Measured properties

## Ca2MnAl2BSi4O15(OH) (at 589 nm, axinite, Mn end-member, middle principal value)
Experimental results
refractive index: 1.685

## ZnAl2O4 (Fd-3m, at 589 nm, gahnite (spinel), synthetic, blue)
Experimental results
refractive index: 1.805

## HIO3 (at 600 nm, α, middle principal value)
Experimental results
refractive index: 1.9665

## (NH4)2CuCl4(H2O)2 (at 589 nm, in the basal plane)
Experimental results
refractive index: 1.671

## Pr(NO3)3(H2O)4 (at 589 nm, greatest principal value)
Experimental results
refractive index: 1.603

## Na6(CO3)(SO4)2 (at 589 nm, burkeite, natural mineral, least principal value)
Experimental results
refractive index: 1.448

## SiO2 (amorphous, film, at 632.8 nm, CVD from SiCl2H2 + N2O at 900 C, contains Cl)
Experimental results
refractive index: 1.46

## CaTiOSiO4 (at 589 nm, titanite, greatest principal value)
Experimental results
refractive index: 2.092

## GaP (at 300000 nm, printed as square root of permittivity)
Experimental results
refractive index: 3.34

## CaAl2Si2O8(H2O)4 (at 589 nm, gismondine, greatest principal value)
Experimental results
refractive index: 1.548

## MnOOH (at 589 nm, manganite)
Experimental results
refractive index: 2.24

## Mg2(CO3)(OH)2(H2O)3 (C2/m, at 589 nm, artinite, least principal value)
Experimental results
refractive index: 1.489